TbCo1.8B2 by measurement -> Néel temperature 19 K
V7O13 by measurement -> Néel temperature 43 K
FeF3 (R-3c, rhombohedral, canted antiferromagnet, weak ferromagnet) by measurement -> Néel temperature 363 K
PrB6 by measurement -> Néel temperature 7.1 K
MnF2 (tetragonal) by measurement -> Néel temperature 67 K
LaFeO3 (perovskite, G-type) by measurement -> Néel temperature 750 K
FeCl2(H2O)2 by measurement -> Néel temperature 23 K
Ho (hexagonal) by measurement -> Néel temperature 132 K
MnS (α, about 700 ppm O) by measurement -> Néel temperature 152 K
YMn2Ge2 by measurement -> Néel temperature 396 K
EuSe (Fm-3m, NaCl type, further transition to ferromagnetic order at lower temperature) by measurement -> Néel temperature 4.6 K
PrBa2Cu3O6 (Pr sublattice ordering, approximate) by measurement -> Néel temperature 10 K
TbMnO3 (Pnma, orthorhombic perovskite, approximate; incommensurate to paramagnetic transition) by measurement -> Néel temperature 40 K
La2CuO4 (undoped, approximate, Cu spins) by measurement -> Néel temperature 300 K
FeBO3 (powder, canted antiferromagnet, weak ferromagnetic ordering temperature) by measurement -> Néel temperature 347.85 K
PrNiO3 by measurement -> Néel temperature 135 K